As measured, Nb (Im-3m, bcc) is found to have a Young's modulus of 110 GPa.
H2O (ice, 269 K) was studied experimentally, and its Young's modulus equals 9.71 GPa.
Ni0.5Fe0.5 (nominal 50% Ni) was studied experimentally, and its Young's modulus equals 160 GPa.
As measured, AlN (whisker) is found to have a Young's modulus of 344.5 GPa.
As measured, Cu (polycrystal, coarse-grained, 298 K) is found to have a Young's modulus of 131 GPa.
As measured, Cd (P63/mmc, hcp, 293 K) is found to have a Young's modulus of 55.37 GPa.
BaTiO3 (ceramic, ceramic of density 5500 kg/m3, 293 K) was studied experimentally, and its Young's modulus equals 100 GPa.
As measured, SnO2 (ceramic, typical, dense ceramic) is found to have a Young's modulus of 230 GPa.
Ti3Al was studied experimentally, and its Young's modulus equals 145 GPa.
As measured, SiC (ceramic, unreinforced matrix, 100% dense) is found to have a Young's modulus of 440 GPa.
As measured, Be (polycrystal, vacuum cast) is found to have a Young's modulus of 290 GPa.
As measured, Cr2AlC (sample of density 5.1 g/cm3) is found to have a Young's modulus of 288 GPa.
Al (representative rounded value) was studied experimentally, and its Young's modulus equals 70 GPa.
Cd was studied experimentally, and its Young's modulus equals 69.6 GPa.
Sb (rhombohedral, 298 K) was studied experimentally, and its Young's modulus equals 77.9 GPa.
TiB2 (298 K) was studied experimentally, and its Young's modulus equals 545 GPa.
As measured, B4C (ceramic) is found to have a Young's modulus of 475 GPa.
MgAl2O4 (Fd-3m, spinel) was studied experimentally, and its Young's modulus equals 255 GPa.
As measured, Ti3SiC2 (polycrystal, individual grains, load parallel to basal planes, in the basal plane) is found to have a Young's modulus of 302 GPa.
MoSi2 (I4/mmm, tetragonal, about 96% dense, 6.041 g/cc) was studied experimentally, and its Young's modulus equals 388.6 GPa.
Fe0.9729Co0.0271 (minor C, Si, Mn, 0.27% Ni impurities, 298 K) was studied experimentally, and its Young's modulus equals 215.75 GPa.
As measured, Al2O3 (ceramic, sintered engineering ceramic, bending, 298 K) is found to have a Young's modulus of 380 GPa.
As measured, Zn (298 K) is found to have a Young's modulus of 108 GPa.
SiC (ceramic, commercial tile, manufacturer's static value) was studied experimentally, and its Young's modulus equals 430 GPa.